Ni(OH)2 (trigonal, 298 K) | measured | formation enthalpy -544 kJ/mol
BaSO4 (barite, 298 K) | measured | formation enthalpy -1473.2 kJ/mol
KSCN | measured | formation enthalpy -200 kJ/mol
Ca4(PO4)2O | measured | formation enthalpy -4760 kJ/mol
NH4Cl (solid, 298 K) | measured | formation enthalpy -315.8 kJ/mol
NbSi2 (298 K) | measured | formation enthalpy -138 kJ/mol
ReSi2 (nominal disilicide, real composition probably ReSi1.75, 298 K) | measured | formation enthalpy -90.3 kJ/mol
Mn2O3 (Ia-3, bixbyite (D5_3), 298 K) | measured | formation enthalpy -959 kJ/mol
TlBr (298.15 K) | measured | formation enthalpy -173.2 kJ/mol
CaSO4(H2O)0.5 (β, fine-crystalline, 298 K) | measured | formation enthalpy -1574.7 kJ/mol
NaPO3 (298.15 K) | measured | formation enthalpy -1207 kJ/mol
Al4Cr (ε) | measured | formation enthalpy -85.9 kJ/mol